Measured properties

Cr (approximate value) by measurement -> Debye temperature 490 K
Pb (approximate value) by measurement -> Debye temperature 100 K
Al (derived from measured sound speeds, elastic) by measurement -> Debye temperature 403 K
LiTaO3 (trigonal, Hill average of measured adiabatic single-crystal elastic constants, elastic, 298 K) by measurement -> Debye temperature 527.6 K
Sn (Fd-3m, grey, approximate value) by measurement -> Debye temperature 260 K
CoB (calorimetric) by measurement -> Debye temperature 696 K
VO2.030 (powder, insulating phase, evaluated at 150 K, calorimetric, 150 K) by measurement -> Debye temperature 1190 K
RbBr (elastic, 298 K) by measurement -> Debye temperature 130 K
Fe (α, bulk) by measurement -> Debye temperature 467 K
Si (diamond, 0 K) by measurement -> Debye temperature 647 K
CsBr (cubic) by measurement -> Debye temperature 145 K
Cu2GeS3 by measurement -> Debye temperature 252 K
Ir (bulk value, listed beside LEED surface values) by measurement -> Debye temperature 285 K
InSb by measurement -> Debye temperature 202 K
KI (elastic) by measurement -> Debye temperature 131.5 K
HfZn2 (Fd-3m, cubic Laves, MgCu2 type, calorimetric) by measurement -> Debye temperature 289 K
N2 (solid, fit at T near theta/2, calorimetric) by measurement -> Debye temperature 70 K
RbBr (for T near half the Debye temperature, calorimetric) by measurement -> Debye temperature 130 K
Pb (mean value fitted over temperature range, calorimetric, 14 to 573 K) by measurement -> Debye temperature 88 K
Cu (limit T to 0 K, elastic) by measurement -> Debye temperature 345 K
KCl (low-temperature limit, near 0 K, calorimetric) by measurement -> Debye temperature 235 K
Ar (solid, low-temperature limit, calorimetric) by measurement -> Debye temperature 92 K
NaCl (near 0 K, from T^3 law, calorimetric) by measurement -> Debye temperature 321 K
NbN0.63C0.27 (Fm-3m, B1, computed per mole of metal atoms only, calorimetric) by measurement -> Debye temperature 371 K